Experimental results

Experiments find that Si (resistivity 1e3 ohm cm) has a static permittivity of 11.7.
Experiment gives Ba8Li2Nb6O24 (ceramic, 298 K) a static permittivity of 37.
Experiments find that CeO2 has a static permittivity of 21.2.
Experiment gives LiNbO3 (clamped, from infrared data, along a, 298 K) a static permittivity of 43.5.